When NaAlO2 (at 589 nm) is measured, the refractive index is 1.6.
Researchers measured Mg1.58Fe0.42SiO4 (at 589 nm, olivine, natural meteoritic olivine, composition inferred from indices, least principal value) and found that its refractive index is 1.7.
When LiNbO3 (at 1152 nm, in the basal plane) is measured, the refractive index is 2.2.
Researchers measured Al2O3 (R-3c, at 589 nm, corundum, mean refractive index) and found that its refractive index is 1.8.
Researchers measured Ca2Mg5Si8O22(OH)2 (C2/m, at 589 nm, tremolite, middle principal value) and found that its refractive index is 1.6.
Researchers measured Ca4O3Cl2(H2O)15 (at 589 nm, orthorhombic, greatest principal value) and found that its refractive index is 1.5.
Researchers measured Mn2P2O7 (at 589 nm, middle principal value) and found that its refractive index is 1.7.
When MgCl2(H2O)6 (at 589 nm, monoclinic, greatest principal value, 298 K) is measured, the refractive index is 1.5.
Researchers measured CeBr3 (at 371 nm) and found that its refractive index is 2.1.
When BaAl2Si2O8 (at 589 nm, celsian, single value for birefringent crystal) is measured, the refractive index is 1.6.
When Cs2Co(SO4)2(H2O)6 (at 589 nm, Tutton's salt, least principal value) is measured, the refractive index is 1.5.
When (NH4)2SO3(H2O) (at 589 nm, monoclinic, single value listed) is measured, the refractive index is 1.5.
When BaTiO3 (at 1064.2 nm, along c, 298 K) is measured, the refractive index is 2.3.
Researchers measured Ag (at 1000 nm, 298 K) and found that its refractive index is 0.07.
Researchers measured LiFePO4(OH) (at 589 nm, tavorite, mean index) and found that its refractive index is 1.8.
When ZnS (at 360 nm, hexagonal, along c) is measured, the refractive index is 2.7.